Laboratory data

| compound | unit cell, measured |
|---|---|
| TbFeNi4 | a = 4.923 Å, c = 4.004 Å |
| Zn2PtO4 (Fd-3m, inverse spinel, synthesised at 900 C under 200 atm oxygen) | a = 8.549 Å |
| NdOF (cubic) | a = 5.595 Å |
| Pd0.75Ag0.25 (298 K) | a = 3.935 Å |
| AlN (P63mc, wurtzite) | a = 3.114 Å |
| Mg9Si4O18H2 (clinohumite) | a = 13.695 Å, b = 4.747 Å, c = 10.284 Å |
| Na2CoFeF7 (monoclinic weberite type (Z = 16), 298 K) | a = 12.622 Å, b = 7.36 Å, c = 24.516 Å |
| Nd3Zn22 (I41/amd, powder, Ce3Zn22 type) | a = 8.886 Å, c = 21.251 Å |
| SiC (powder, β (cubic), ball-milled, nanocrystalline, 7 nm grains) | a = 4.357 Å |
| BaHPO4 (orthorhombic) | a = 14.125 Å, b = 17.145 Å, c = 4.595 Å |
| Mg2Er (P63/mmc, MgZn2 type) | a = 6.004 Å |
| BaGeO3 (high-temperature form) | a = 4.58 Å, b = 5.68 Å, c = 12.76 Å |
| KLaS2 (R-3m, α-NaFeO2 type) | a = 4.264 Å |
| SrFe12O19 (P63/mmc, magnetoplumbite (M-type), 298 K) | a = 5.89 Å, c = 23.04 Å |
| Sr1.9Eu0.1Si5N8 (powder, orthorhombic) | a = 5.707 Å, b = 6.814 Å, c = 9.327 Å |
| YBa2Cu3O6.96 (powder, orthorhombic, 296 K) | a = 3.824 Å, b = 3.888 Å, c = 11.69 Å |